FePO4(H2O)3 (at 589 nm, koninckite, greatest principal value) by measurement -> refractive index 1.7
CaCO3 (Pnma, aragonite type, average over the principal directions) by measurement -> refractive index 1.6
KGa(SO4)2(H2O)12 (at 656 nm, alum, relative to air, 292 to 298 K) by measurement -> refractive index 1.5
Al2O3 (film, at 500 nm) by measurement -> refractive index 1.6
Fe2SiO4 (at 589 nm, fayalite, least principal value) by measurement -> refractive index 1.8
Au (film, at 3140 nm, electrolytically deposited) by measurement -> refractive index 0.8
K2Mg2(SO4)3 (at 535 nm, langbeinite) by measurement -> refractive index 1.5
CaF2 (Fm-3m, at 190 nm, fluorite) by measurement -> refractive index 1.5
Rh(NH3)3(NO2)3 (second of two listed entries, middle principal value) by measurement -> refractive index 1.7
Si (at 10000 nm) by measurement -> refractive index 3.4
ZnS (at 1400 nm, 300 K) by measurement -> refractive index 2.3
ZnSe (at 10000 nm, CVD material, 298 K) by measurement -> refractive index 2.4
AgCl (at 656.3 nm) by measurement -> refractive index 2.1
BaZnF4 (at 530 nm, along a) by measurement -> refractive index 1.5
SiC (at 514.5 nm, hexagonal, along c, 298 K) by measurement -> refractive index 2.7
ZrSiO4 (I41/amd, at 589 nm, zircon, along c) by measurement -> refractive index 2
PbCrO4 (crocoite, mean over the principal directions) by measurement -> refractive index 2.4
BaAl3(PO4)2(OH)5(H2O) (at 589 nm, gorceixite) by measurement -> refractive index 1.6
Be3Al2Si6O18 (at 589 nm, beryl, synthetic emerald, least principal value) by measurement -> refractive index 1.6
Ca10(PO4)6(OH)2 (hydroxylapatite, in the basal plane) by measurement -> refractive index 1.6
NaMnMgSnBe2(OH)(SiO4)3 (Imma, at 589 nm, sverigeite, least principal value) by measurement -> refractive index 1.7
LiYF4 (at 1060 nm, Nd-doped) by measurement -> refractive index 1.4
Ca3Fe2(SiO4)3 (at 589 nm, andradite garnet) by measurement -> refractive index 1.9
Na2HAsO4(H2O)12 (at 589 nm, middle principal value) by measurement -> refractive index 1.4
RbI (at 589 nm, 298 K) by measurement -> refractive index 1.6
KGa(SO4)2(H2O)12 (at 656.3 nm, alum) by measurement -> refractive index 1.5
Ni (film, at 1938 nm) by measurement -> refractive index 3.5
TiO2 (P42/mnm, rutile, pigment, average over directions, visible light) by measurement -> refractive index 2.7
Ca6Al2(SO4)3(OH)12(H2O)26 (at 589 nm, ettringite, synthetic, along c) by measurement -> refractive index 1.5
Ca2B6O11(H2O)13 (P21/c, at 589 nm, inyoite, greatest principal value) by measurement -> refractive index 1.5
MgTh(NO3)6(H2O)8 (at 589 nm, greatest principal value) by measurement -> refractive index 1.5
NH4Cr(SO4)2(H2O)12 (Pa-3, at 589 nm) by measurement -> refractive index 1.5